## CrN (film)
Experimental results
nanoindentation hardness: 23 GPa

## Ti ((0001) face, surface hardness, basal plane)
Experimental results
nanoindentation hardness: 1.6 GPa

## InP (F-43m, (100) face, zincblende, approximate, 4.2 um radius spherical indenter, 298 K)
Experimental results
nanoindentation hardness: 5.1 GPa

## CrN (film, sputtered film, 48Cr-52N at.%)
Experimental results
nanoindentation hardness: 23 GPa